When La0.8Ca0.2MnO3 (polycrystal, orthorhombic perovskite, sol-gel, sintered at 600 C for 5 h, crystallite size 14.9 nm) is measured, the unit cell is a = 5.464 Å, b = 7.726 Å, c = 5.46 Å.
When Cu2CdSiSe4 (α, orthorhombic) is measured, the unit cell is a = 7.99 Å.
Researchers measured BaBiSe3 and found that its unit cell is a = 17.24 Å, b = 16 Å, c = 4.37 Å.
Researchers measured (TlInSe2)0.5(TlGaTe2)0.5 (I4/mcm, powder, TlSe type, 298 K) and found that its unit cell is a = 8.28 Å, c = 6.823 Å.
When Mn0.90Cu0.10 (tetragonally distorted face-centred cell, 306 K) is measured, the unit cell is a = 3.751 Å.
Researchers measured Zn0.985Cd0.015 (P63/mmc, A3 (hcp), solubility limit) and found that its unit cell is a = 2.668 Å, c = 4.96 Å.
When Rh3Sn2 (P63/mmc, NiAs type, approximate composition, 41 to 44 wt% Sn) is measured, the unit cell is a = 4.331 Å, c = 5.542 Å.
Researchers measured ZnS (zincblende, 300 K) and found that its unit cell is a = 5.41 Å.